formula & method & refractive index \\
\hline
Ge (at 632 nm, 298 K) & experiment & 5.5 \\
Al2SiO5 (at 589 nm, kyanite, greatest principal value) & experiment & 1.729 \\
BN (polycrystal, at 149900 nm, hexagonal, pyrolytic BN, zero porosity, at 2 THz, ordinary, in the basal plane) & experiment & 2.307 \\
Ge (at 2599 nm) & experiment & 4.068 \\
CeO2 (at 589 nm) & experiment & 2.47 \\
Na2Al2Si3O10(H2O)2 (at 589 nm, natrolite, greatest principal value) & experiment & 1.4887 \\
NaCa2Mg5Si7AlO22F2 (at 589 nm, greatest principal value) & experiment & 1.624 \\
Al2Si2O5(OH)4 (kaolinite, mean of principal indices) & experiment & 1.56 \\
SiO2 (at 546.1 nm, quartz, in the basal plane, 291 K) & experiment & 1.5462 \\
KAlSiO4 (at 589 nm, kalsilite) & experiment & 1.542 \\
CaAl2Si2O8 (at 589 nm, anorthite, single value given for biaxial crystal) & experiment & 1.5832 \\
Cr (at 1100 nm, polished bulk metal) & experiment & 4.99 \\
SiO2 (amorphous, film, at 405 nm) & experiment & 1.469 \\
Si (at 193 nm) & experiment & 0.883 \\
ZnO (at 633 nm, CVD single-crystal film on sapphire) & experiment & 1.98 \\
Na8K3Fe(SO4)6(OH)2(H2O)10 (at 589 nm, ungemachite, along c) & experiment & 1.449 \\
Cu (at 500 nm) & experiment & 1.098 \\
CaTeO2(CO3) (Pbca, at 589 nm, mroseite, middle principal value) & experiment & 1.85 \\
CaCO3 (R-3c, at 550 nm, calcite, in the basal plane) & experiment & 1.66 \\
SiC (at 589 nm, α, mean for alpha-type, in the basal plane) & experiment & 2.648 \\
CaMgAsO4F (at 589 nm, tilasite, middle principal value) & experiment & 1.66 \\
ScF3 (at 589 nm) & experiment & 1.401 \\
NH4Y(SO4)2(H2O)4 (n_x of biaxial crystal, least principal value) & experiment & 1.526 \\
Cu3Al4(PO4)3(OH)9(H2O)4 (at 589 nm, zapatalite, in the basal plane) & experiment & 1.646 \\